composition, source, resistivity [μΩ cm]
"Sc (P63/mmc, polycrystal, hcp, recommended average, 300 K)", measured, 52
"NbC (approximate, 1473 K)", measured, 115
"Cd (drawn, 573.15 K)", measured, 16
Fe (pure), measured, 9.6
"Mo2B5 (rhombohedral, 298 K)", measured, 25
K, measured, 6.2
"Mg (hexagonal, 293 K)", measured, 4.3
"W0.75Re0.25 (25 wt% Re, 1273 K)", measured, 55
VC (fcc), measured, 156
"VN (Fm-3m, rock salt)", measured, 86
"In0.9989Bi0.0011 (dilute solid solution of Bi in In, 290 K)", measured, 9.1
"Cu (Fm-3m, fcc, 298 K)", measured, 1.7
Mn (400 K), measured, 148
Ni12P5 (293 K), measured, 62
Zr (electrical conductivity), measured, 40
Fe0.764Al0.236 (13 wt% Al), measured, 90
Be (hexagonal), measured, 4
"Ag (solid at melting point, total resistivity, 99.999% pure or purer, 1235.08 K)", measured, 8.4
"Al (electrical conductivity, high-purity, approximate, 300 K)", measured, 2.6
LaB4 (293 K), measured, 24
"CrB2 (P6/mmm, hexagonal, C32 type)", measured, 56
"TaC (fcc, pyrolytic deposit)", measured, 30
"Sn (white, 293 K)", measured, 13
Sn (478 K), measured, 20